composition & method & unit cell \\
\hline
Pd & experiment & a = 3.881 Å \\
Ce(SO4)2 & experiment & a = 9.325 Å, b = 8.891 Å, c = 13.39 Å \\
Cs2AgBi(NO2)6 (J2_1 or related cubic structure) & experiment & a = 11.21 Å \\
La2Te3 (I-43d, Th3P4-defect structure) & experiment & a = 9.627 Å \\
SiO2 (high quartz, hexagonal) & experiment & a = 5.01 Å, c = 5.47 Å \\
C (hexagonal, 293 K) & experiment & a = 2.461 Å, c = 6.701 Å \\
Fe2O3 (δ) & experiment & a = 5.1 Å, c = 4.419 Å \\
Cr1.90V0.09Fe0.01O3 (R-3c, eskolaite) & experiment & a = 4.958 Å, c = 13.6 Å \\
Mo6Te5I3 & experiment & a = 10.32 Å, c = 11.51 Å \\
NiB (TlI type, Amma setting) & experiment & a = 2.966 Å, b = 2.925 Å \\
Lu2CoGa3 (P63/mmc) & experiment & a = 8.659 Å \\
LiZnSbO4 (spinel) & experiment & a = 8.55 Å \\
PbO (orthorhombic) & experiment & a = 5.489 Å, b = 4.755 Å, c = 5.891 Å \\
MgSiO3 (powder, enstatite (orthorhombic), 298 K) & experiment & a = 8.819 Å, b = 18.221 Å, c = 5.18 Å \\
Ge5Sb2Te8 (Fm-3m, rock-salt type, cubic, quenched, metastable, disordered cation vacancies) & experiment & a = 5.977 Å \\
Ni3Sn (LT) & experiment & c = 4.253 Å \\
Al2O3 (δ, orthorhombic) & experiment & b = 12.75 Å \\
NiKPO4 & experiment & a = 8.64 Å, b = 9.28 Å, c = 4.93 Å \\
PbCl(OH) (laurionite) & experiment & a = 9.699 Å, b = 4.02 Å, c = 7.111 Å \\
Cr23C6 (cubic) & experiment & a = 10.66 Å \\
MoTc (Pm-3n, Cr3Si type (A15)) & experiment & a = 4.934 Å \\
BaUF6 (P-3c1, LaF3 type) & experiment & a = 7.403 Å, c = 7.482 Å \\
SmLiO2 (powder, δ) & experiment & a = 5.707 Å, b = 6.024 Å, c = 5.647 Å \\
SmTiO3 (orthorhombic perovskite) & experiment & a = 5.468 Å, b = 5.665 Å, c = 7.737 Å \\